Laboratory data

According to lab measurements, EuCu2P2 (Eu sublattice, slightly Cu-deficient sample) has a Curie temperature of 51 K.